compound, source, refractive index
Ge (infrared ATR crystal), experimental, 4.01
"Cr2O3 (trigonal, in the basal plane)", experimental, 2.5
"Na0.6Ca0.4Al1.4Si2.6O8 (at 589 nm, plagioclase (andesine), least principal value)", experimental, 1.549
"CaSO4 (at 656 nm, anhydrite, least principal value)", experimental, 1.5672